Measured properties

| composition | reflectance [%], experimental |
|---|---|
| Au (at 10600 nm, mainly polished surfaces, 298 K) | 98 |
| CaSO4(H2O)2 (at 52000 nm, gypsum, residual-ray band) | 33 |